In the laboratory, Ti4AlN3 (polycrystal, under 1 vol% TiN) shows a Young's modulus of 310 GPa.